By experiment, one obtains for Au (polycrystal, 573.2 K) a resistivity of 4.63 μΩ cm.
By experiment, one obtains for Re (P63/mmc, hcp, 1573 K) a resistivity of 87 μΩ cm.
Measurements on Re (conductivity) yield a resistivity of 21.7 μΩ cm.
By experiment, one obtains for Au0.1880Pd0.8120 (273 K) a resistivity of 20.82 μΩ cm.
By experiment, one obtains for NiTi (austenite) a resistivity of 100 μΩ cm.
By experiment, one obtains for Zn (approximate, 293 K) a resistivity of 6 μΩ cm.
By experiment, one obtains for Re (293 K) a resistivity of 18.7 μΩ cm.
By experiment, one obtains for C (polycrystal, graphite, conductivity, pyrolytic graphite with aligned c axes, in the basal plane, 300 K) a resistivity of 44.2 μΩ cm.
Measurements on K (300 K) yield a resistivity of 7.47 μΩ cm.
By experiment, one obtains for TiSi2 (film, cosputtered alloy, sintered at 900 C) a resistivity of 25 μΩ cm.
Measurements on PtGe2 yield a resistivity of 28.2 μΩ cm.
Measurements on Be (total resistivity, 99.9+% pure, in the basal plane, 300 K) yield a resistivity of 3.38 μΩ cm.